Values from experiment

CaSO4 (at 589 nm, α-anhydrite III, greatest principal value) | experimental | refractive index 1.5
Na4Ce(SO4)4 (at 589 nm, least principal value) | experimental | refractive index 1.6
TiO2 (Pbca, at 589 nm, brookite, mean over optical directions) | experimental | refractive index 2.6
CaMnBe2Si5O13(OH)2(H2O)2 (Pca21, at 589 nm, chiavennite, middle principal value) | experimental | refractive index 1.6
BaO (at 589 nm, cubic) | experimental | refractive index 2
LiF (long-wavelength limit, n infinity) | experimental | refractive index 1.4
GaAs (at 5000 nm) | experimental | refractive index 3.2
ZrSiO4 (I41/amd, at 589 nm, zircon, mean of the principal indices) | experimental | refractive index 1.9
FeSn(OH)6 (at 589 nm, natanite) | experimental | refractive index 1.8
CaLa4(SiO4)3O (P63/m, Nd-doped laser crystal, in the basal plane) | experimental | refractive index 1.9
NaAlSi2O6 (at 589 nm, jadeite, greatest principal value) | experimental | refractive index 1.7
Rb2Fe(SO4)2(H2O)6 (at 589 nm, Tutton's salt, least principal value) | experimental | refractive index 1.5
Be2Al2(SiO4)2(OH)2 (at 589 nm, euclase) | experimental | refractive index 1.7
ZnSe (at 3000 nm) | experimental | refractive index 2.4
Na2Ca(SO4)2 (C2/c, at 589 nm, glauberite, least principal value) | experimental | refractive index 1.5
Na2Mg5(PO4)4(H2O)7 (at 589 nm, greatest principal value) | experimental | refractive index 1.5
BeMg3Al8O16 (at 589 nm, taaffeite, least principal value) | experimental | refractive index 1.7
KH2PO4 (at 2000 nm, in the basal plane) | experimental | refractive index 1.5
AgI (F-43m, at 589 nm, sphalerite) | experimental | refractive index 2.2
MnFe2O4 (at 671 nm) | experimental | refractive index 2.3
GaAs (at 9200-11800 nm) | experimental | refractive index 3.3
Si (millimetre wave, around 150 GHz) | experimental | refractive index 3.4
Y3Sc2Al3O12 (garnet, Nd,Cr-doped laser crystal) | experimental | refractive index 1.9
ZrSiO4 (I41/amd, at 589 nm, zircon, along c) | experimental | refractive index 2
AlAs (at 570 nm) | experimental | refractive index 3.2
C (Fd-3m, diamond, red light) | experimental | refractive index 2.4
Ca3Al2(SiO4)3 (Ia-3d, garnet (hessonite), natural gem) | experimental | refractive index 1.7
SiO2 (amorphous, at 656.3 nm, fused quartz, relative to air, 288 K) | experimental | refractive index 1.5
KBr (at 508.5 nm, 296 K) | experimental | refractive index 1.6
Na3AlF6 (at 589 nm, cryolite, greatest principal value) | experimental | refractive index 1.3
H2O (ice, visible range, relative to air) | experimental | refractive index 1.3
KCl (infrared window material, rounded) | experimental | refractive index 1.5